Laboratory data

As measured, Nd1.1Fe4B4 (approximate value) is found to have a Curie temperature of 18 K.
As measured, ErNiBC (LuNiBC type) is found to have a Curie temperature of 4.5 K.
GdFe11Ti (I4/mmm, ThMn12 type) was studied experimentally, and its Curie temperature equals 607 K.
As measured, Ni52Mn16Fe8Ga24 is found to have a Curie temperature of 381 K.
La0.9Ca0.1MnO3 (at 1610 Oe) was studied experimentally, and its Curie temperature equals 173 K.
As measured, BaRuO3 (film, tetragonal perovskite, strained epitaxial film on SrTiO3, 100 nm thick) is found to have a Curie temperature of 50 K.
CrTe (P63/mmc, NiAs type) was studied experimentally, and its Curie temperature equals 339 K.
NpAsTe (P4/nmm, ZrSiS type) was studied experimentally, and its Curie temperature equals 40 K.